Task: give the experimental result for Gd2SrAl2O7.
Answer: bulk modulus 174 GPa

Task: give the experimental result for Mo (298 K).
Answer: bulk modulus 282 GPa

Q: What bulk modulus has been measured for CsI (Pm-3m, CsCl structure, Murnaghan fit to 45 kbar)?
A: 12 GPa.

Task: give the experimental result for Mg0.73Fe0.27O (ferropericlase, slightly cation-deficient, contains some Fe3+).
Answer: bulk modulus 158 GPa

Task: give the experimental result for AlAs (F-43m, zincblende).
Answer: bulk modulus 74 GPa

Task: give the experimental result for FeSi2 (α).
Answer: bulk modulus 182 GPa

Q: What bulk modulus has been measured for Al (polycrystal)?
A: 75 GPa.

Q: What bulk modulus has been measured for MgAl2O4 (Fd-3m, spinel, natural ordered spinel, isothermal, from adiabatic modulus, 943 K)?
A: 186 GPa.

Q: What bulk modulus has been measured for KF (Fm-3m, NaCl structure)?
A: 30 GPa.

Q: What bulk modulus has been measured for CaMgSi2O6 (clinopyroxene, 298 K)?
A: 114 GPa.

Task: give the experimental result for CaSO4(H2O)2 (gypsum, isotropic polycrystalline average).
Answer: bulk modulus 42 GPa

Q: What bulk modulus has been measured for Ho (hcp)?
A: 42 GPa.

Q: What bulk modulus has been measured for Al68.7Pd21.7Mn9.6 (icosahedral quasicrystal)?
A: 128 GPa.

Task: give the experimental result for Cr2O3 (R-3c, eskolaite, isothermal, pressure derivative assumed 4).
Answer: bulk modulus 222 GPa

Q: What bulk modulus has been measured for NH4Cl (solid)?
A: 20 GPa.

Q: What bulk modulus has been measured for Mg1.7Fe0.22SiH0.16O4 (Fd-3m, hydrous ringwoodite, adiabatic, 298 K)?
A: 177 GPa.